PdSb2 (Pa-3, pyrite type, for Sb-Sb, 298 K) | experimental | bond length 2.89 Å
Co(NH3)5(S2O3)Cl(H2O) (Pnma, within thiosulphate group, for S-S) | experimental | bond length 2.062 Å
K (for K-K) | experimental | bond length 4.52 Å
Fe (ccp, for Fe-Fe, 1189 K) | experimental | bond length 2.57 Å
Mn2O3 (Pbca, orthorhombically distorted bixbyite, average around Mn(1) site, for Mn-O) | experimental | bond length 2.003 Å
TiO2 (Pbcn, α-PbO2 type, for Ti-O) | experimental | bond length 1.91 Å
LiNbO3 (longer of two Li-O distances, for Li-O, 298 K) | experimental | bond length 2.238 Å
Ca2Pb3(AsO4)3Cl (hedyphane, average over CaO9 polyhedron, for Ca-O) | experimental | bond length 2.6 Å